By experiment, one obtains for HgSe (F-43m, zinc blende, 0 K) a gap (negative if inverted) of -0.22 eV.
By experiment, one obtains for HgTe (F-43m, zincblende, 298 K) a gap (negative if inverted) of -0.14 eV.
By experiment, one obtains for HgTe (300 K) a gap (negative if inverted) of -0.117 eV.
Measurements on HgTe (298 K) yield a gap (negative if inverted) of -0.14 eV.